| composition | magnetic anisotropy constant [MJ/m³], experimental |
|---|---|
| Fe3O4 (spinel, 298 K) | -0.009 |